Experimental results

When Zr(SeO3)2 is measured, the density is 4.3 g/cm³.
When KAlSi3O8 (C2/m, sanidine) is measured, the density is 2.6 g/cm³.